When Cu (at 190.7 nm, 298 K) is measured, the refractive index is 0.96.

When NaNO2 (at 435.8 nm, greatest principal value) is measured, the refractive index is 1.69.

Researchers measured Li(N2H5)BeF4 (at 644 nm, along b, 298 K) and found that its refractive index is 1.4038.

When Y3Al5O12 (Ia-3d, at 589 nm, garnet, undoped, colorless) is measured, the refractive index is 1.832.